Measured properties

According to lab measurements, Al (298.15 K) has a heat capacity of 24.33 J/(mol K).

In the laboratory, HfC shows a heat capacity of 38.2 J/(mol K).

In the laboratory, BaCl2 (solidified from melt, 287 to 371 K) shows a heat capacity of 78 J/(mol K).

In the laboratory, B (α, 298 K) shows a heat capacity of 11.3 J/(mol K).

In the laboratory, U3O8 (298.15 K) shows a heat capacity of 238 J/(mol K).

In the laboratory, SiO2 (α-tridymite, 298 K) shows a heat capacity of 44.63 J/(mol K).

According to lab measurements, CuO (298 K) has a heat capacity of 42.3 J/(mol K).

According to lab measurements, SiC (ceramic, α, sintered with C and B additives, 293.15 K) has a heat capacity of 28.6 J/(mol K).

According to lab measurements, Ag (293 K) has a heat capacity of 25.76 J/(mol K).

In the laboratory, CaCO3 (300 K) shows a heat capacity of 83.82 J/(mol K).

In the laboratory, TiC (Fm-3m, NaCl type) shows a heat capacity of 33.8 J/(mol K).

According to lab measurements, CaCO3 (aragonite, 298 K) has a heat capacity of 82 J/(mol K).